[experimental] Rh (1273.1 K): Seebeck coefficient = -1.72 μV/K
[experimental] Cd84Yb16 (quasicrystal, 298 K): Seebeck coefficient = 14 μV/K
[experimental] CrB2 (298 K): Seebeck coefficient = -4.5 μV/K
[experimental] BiCuSeO (P4/nmm, ZrCuSiAs type, undoped, p-type, carrier density 1e18 at room temperature, 923 K): Seebeck coefficient = 425 μV/K
[experimental] Si (film, 1e+19 carriers per cm³, p-type polysilicon, density is acceptor concentration): Seebeck coefficient = 380 μV/K
[experimental] Bi (along c, 373 K): Seebeck coefficient = -95 μV/K
[experimental] CoSb3 (2.2e+17 carriers per cm³, skutterudite, undoped, n-type, 298 K): Seebeck coefficient = -170 μV/K
[experimental] Sr0.92La0.08TiO3 (1e+21 carriers per cm³, perovskite, approximate value, La-doped n-type, 300 K): Seebeck coefficient = -150 μV/K
[experimental] Ag (573.1 K): Seebeck coefficient = 3.16 μV/K
[experimental] Os (orientation average, 80 K): Seebeck coefficient = -2.2 μV/K
[experimental] In0.16Ga0.84N (film, 1e+18 carriers per cm³, n-type, in the basal plane, 300 K): Seebeck coefficient = -335 μV/K
[experimental] Tl2Ba2Ca0.75Y0.25Cu1.96Co0.04O8 (ceramic, Tl-2212, nominal cations, 300 K): Seebeck coefficient = 43 μV/K
[experimental] Mg: Seebeck coefficient = -1.5 μV/K
[experimental] Ru (older Pb reference scale, 150 K): Seebeck coefficient = -1.1 μV/K
[experimental] CuS2 (Pa-3, pyrite type): Seebeck coefficient = 3 μV/K
[experimental] Ni (80 K): Seebeck coefficient = -8.1 μV/K
[experimental] Ta (473 K): Seebeck coefficient = -3.5 μV/K
[experimental] CeFe3.5Co0.5Sb12 (Im-3, polycrystal, 5.7e+21 carriers per cm³, filled skutterudite, p-type, 98% dense, 298 K): Seebeck coefficient = 76 μV/K
[experimental] Ag (373 K): Seebeck coefficient = 2 μV/K
[experimental] TiGe2: Seebeck coefficient = -4.2 μV/K
[experimental] Ir (273 K): Seebeck coefficient = 1.5 μV/K
[experimental] Sr2ScNiPO3 (298 K): Seebeck coefficient = -1.2 μV/K
[experimental] Ag (373 K): Seebeck coefficient = 1.9 μV/K
[experimental] UAsS (P4/nmm, PbFCl type, in the basal plane, 298 K): Seebeck coefficient = 37 μV/K
[experimental] Bi2S3 (ceramic, 2.3e+16 carriers per cm³, undoped, n-type, 94.2% dense; carrier density at room temperature; bipolar regime, 673 K): Seebeck coefficient = -456 μV/K
[experimental] Co (1000 K): Seebeck coefficient = -35.9 μV/K
[experimental] SnSe0.98Te0.02 (4.8e+19 carriers per cm³, p-type, 2% Na-doped, approximate, 300 K): Seebeck coefficient = 165 μV/K
[experimental] Cu0.9934Pt0.0066 (273 K): Seebeck coefficient = -0.6 μV/K
[experimental] Ag6.5Sb6.5Ge37Te50 (1.2e+21 carriers per cm³, rhombohedral, p-type, carrier density at 300 K, 300 K): Seebeck coefficient = 110 μV/K
[experimental] CoS2 (700 K): Seebeck coefficient = -50 μV/K
[experimental] Nb3Sb (Pm-3n, β-W): Seebeck coefficient = -3 μV/K
[experimental] Yb (1000 K): Seebeck coefficient = 12.3 μV/K